Measured properties

When CsMnCl3 (R-3m, I) is measured, the magnetic order is antiferromagnetic.
When NdMg3 (Fm-3m, DO3, second-type) is measured, the magnetic order is antiferromagnetic.
When TbB4 is measured, the magnetic order is antiferromagnetic.
When Fe3O4 (magnetite, bulk) is measured, the magnetic order is ferrimagnetic.
When TbP (cubic) is measured, the magnetic order is antiferromagnetic.
When NpRhGa5 (q = (0 0 1/2), moments along [110] below TN2) is measured, the magnetic order is antiferromagnetic.
Researchers measured Co80Fe20 (film) and found that its magnetic order is ferromagnetic.
Researchers measured MnTe0.65Se0.35 (P63/mmc, NiAs type) and found that its magnetic order is antiferromagnetic.
Researchers measured DyPd2Si (Pnma, Fe3C type) and found that its magnetic order is ferromagnetic.
Researchers measured Y2Fe12.13Si1.87B (P42/mnm, 8 K) and found that its magnetic order is ferromagnetic.
Researchers measured SrFeAsF and found that its magnetic order is antiferromagnetic.
Researchers measured DyMo6S8 (nominal Dy content 1.0 to 1.2) and found that its magnetic order is antiferromagnetic.
When ErNiO3 (orthorhombic) is measured, the magnetic order is antiferromagnetic.
When Ni90Cr10 is measured, the magnetic order is ferromagnetic.
When EuTiO3 (under compressive strain) is measured, the magnetic order is antiferromagnetic.
Researchers measured CrI3 (bilayer only, A-type, ferromagnetic within each layer) and found that its magnetic order is antiferromagnetic.
When MnSO4 (powder, α) is measured, the magnetic order is antiferromagnetic.
Researchers measured Mn75P15C10 (amorphous) and found that its magnetic order is antiferromagnetic.
When Fe(OH)SO4 is measured, the magnetic order is antiferromagnetic.
When Cr2O3 (rhombohedral) is measured, the magnetic order is antiferromagnetic.
Researchers measured DyMnSi (P4/nmm, PbFCl type) and found that its magnetic order is antiferromagnetic.
Researchers measured CaIrO3 (Cmcm, post-perovskite) and found that its magnetic order is antiferromagnetic.
When NaMnF3 (Pnma, GdFeO3 type, canted spins) is measured, the magnetic order is antiferromagnetic.
Researchers measured NdCo9Si2 (I41/amd, BaCd11-derived tetragonal) and found that its magnetic order is ferromagnetic.